Laboratory data

Researchers measured MgSc2Se4 (spinel, migration barrier, approximate, ±90 meV, for Mg) and found that its activation energy of ionic conduction is 370 meV.